According to lab measurements, PtBr3 (298 K) has a formation enthalpy of -28.9 kcal/mol. According to lab measurements, SrCO3 (amorphous) has a formation enthalpy of -281.17 kcal/mol. In the laboratory, S2O7 shows a formation enthalpy of -194.3 kcal/mol. According to lab measurements, Na8Ti5O14 (298 K) has a formation enthalpy of -1750 kcal/mol. In the laboratory, CrCl2(H2O)4 (298 K) shows a formation enthalpy of -384.4 kcal/mol. According to lab measurements, N2H5Cl (solid, 298 K) has a formation enthalpy of -47 kcal/mol. According to lab measurements, Zr(OH)4 (298 K) has a formation enthalpy of -411 kcal/mol. According to lab measurements, WO3 (298 K) has a formation enthalpy of -194 kcal/mol. In the laboratory, ZrO2 (baddeleyite) shows a formation enthalpy of -262.7 kcal/mol. In the laboratory, CsF (298 K) shows a formation enthalpy of -135.1 kcal/mol. In the laboratory, DyCl3 (γ, 298 K) shows a formation enthalpy of -234.5 kcal/mol. According to lab measurements, Na2CO3 (298 K) has a formation enthalpy of -269.46 kcal/mol.